Reported measurements

Au (for Au) by measurement -> vacancy formation energy 22.1 kcal/mol
Ag by measurement -> vacancy formation energy 23 kcal/mol
Ag (average of experimental values) by measurement -> vacancy formation energy 25 kcal/mol